Measured properties

compound, source, unit cell
"Cu2ZnGeSe4 (I-42m, stannite, 300 K)", measured, "a = 5.61 Å, c = 11.05 Å"
La3TiO4Cl5, measured, "a = 16.76 Å, b = 4.1 Å, c = 14.63 Å"
"KI (grown from aqueous solution at 1 g, 298 K)", measured, a = 7.07 Å
SmOOH (monoclinic), measured, "a = 6.13 Å, b = 3.77 Å, c = 4.38 Å"
"Hf3Si2 (P4/mbm, U3Si2 type)", measured, a = 7 Å
TiH1.90 (face-centred cubic), measured, a = 4.43 Å
"Sr(Sr0.5U0.5)O3 (perovskite type, orthorhombic)", measured, "a = 6.22 Å, b = 8.65 Å, c = 6.01 Å"
Fe3Si2O5(OH)4 (greenalite), measured, "a = 5.55 Å, b = 9.61 Å, c = 7.2 Å"
"PbF2 (Fm-3m, fluorite)", measured, a = 5.92 Å
"Pb10(SO4)3(SiO4)3F2 (P63/m, apatite)", measured, "a = 9.89 Å, c = 7.42 Å"
TiN (fcc), measured, a = 4.24 Å
U3O7 (tetragonal), measured, "a = 5.45 Å, c = 5.4 Å"
Na2Mg3Al2Si8O22(OH)2 (glaucophane I), measured, c = 5.27 Å
"MoS2 (P63/mmc, molybdenite)", measured, "a = 3.14 Å, c = 12.3 Å"
Rh2P, measured, a = 5.52 Å
CeBiS3 (cubic), measured, a = 8.73 Å
KAg(CN)2 (F5_10), measured, "a = 7.39 Å, c = 17.58 Å"
"CoAsS (Pa-3, high-temperature form, pyrite type, As and S randomly distributed)", measured, a = 5.61 Å
"Mg2Gd (Fd-3m, C15)", measured, a = 8.55 Å
TbMnB4 (298 K), measured, "a = 5.93 Å, b = 11.46 Å, c = 3.45 Å"
"LuFe10Mo2 (I4/mmm, ThMn12 type)", measured, "a = 8.51 Å, c = 4.78 Å"
Tl0.5Pb0.5Sr2CaCu2O7, measured, a = 3.81 Å
"CdGa2Te4 (I-4, thiogallate type, along c)", measured, c = 11.8 Å
"Cu2ZnSnS4 (I-4, kesterite)", measured, "a = 5.42 Å, c = 10.86 Å"